- Sm (β, bcc): melting point (measured) 1072 °C